Measured properties

Q: What solid solubility has been measured for Si (for Ti, 1373 K)?
A: 2.3e+13 per cm³.

Q: What solid solubility has been measured for Si (at the melting point, approximate, for O)?
A: 1e+18 per cm³.

Q: What solid solubility has been measured for SiC (maximum, doped during sublimation growth, for Cu)?
A: 1.2e+17 per cm³.

Task: give the experimental result for Si (substitutional, for Pt, 1523 K).
Answer: solid solubility 1e+17 per cm³

Task: give the experimental result for Si (for S, 1373 K).
Answer: solid solubility 3e+15 per cm³

Q: What solid solubility has been measured for Si (read from a solubility chart, for P, 1273 K)?
A: 4.5e+20 per cm³.

Q: What solid solubility has been measured for SiC (maximum, for Ga)?
A: 1.2e+19 per cm³.

Task: give the experimental result for SiC (maximum, at high growth temperature, for Ga).
Answer: solid solubility 1.8e+19 per cm³

Q: What solid solubility has been measured for SiC (maximum, grown by sublimation sandwich method, for Al)?
A: 2e+21 per cm³.

Q: What solid solubility has been measured for SiC (maximum, for Ga)?
A: 3e+18 per cm³.

Task: give the experimental result for Si (for Li, 1573 K).
Answer: solid solubility 5e+19 per cm³

Task: give the experimental result for Si (maximum, for Zr).
Answer: solid solubility 5e+14 per cm³

Q: What solid solubility has been measured for SiC (maximum, at high growth temperature, for Y)?
A: 2e+16 per cm³.

Task: give the experimental result for Si (maximum, for Mg).
Answer: solid solubility 1e+16 per cm³

Q: What solid solubility has been measured for Si (for Ga, 1078 K)?
A: 1.5e+19 per cm³.

Q: What solid solubility has been measured for InAs (maximum, for Tl, 1023 K)?
A: 5e+20 per cm³.